Values from experiment

| composition | melting point [°C], experimental |
|---|---|
| H2S | -82.3 |
| ZnF2 (tetragonal) | 872 |
| SCl4 | -30 |
| Cu3As | 835 |
| Sc2O3 (ceramic, bcc) | 2405 |
| H2 (solid, triple point) | -259.2 |
| As (under 36 atm pressure) | 817 |
| InP (under 60 atm phosphorus pressure) | 1062 |